Reported measurements

compound & method & Young's modulus [GPa] \\
\hline
Al2O3 (polycrystal, trigonal, 293 K) & experiment & 402 \\
Cu (commercially pure, C11000, 73 K) & experiment & 117 \\
Al2O3 (polycrystalline fibre, along fibre) & experiment & 380 \\
Cu0.854Zn0.146 (polycrystal, 85 Cu, 15 Zn by weight, grain size 0.050 mm) & experiment & 117 \\
Sn (indentation modulus) & experiment & 42.8 \\
Si (polycrystal, LPCVD polysilicon film, 470 nm thick) & experiment & 151 \\
ZrN (film, sputtered polycrystalline film, 0.7 at% Cu, grain size 8.4 nm) & experiment & 336 \\
Ba & experiment & 13 \\